composition & method & defect level above the valence band [meV] \\
\hline
GaP (acceptor, for Zn) & experiment & 70.1 \\
GaP (acceptor, for Cd) & experiment & 102.2 \\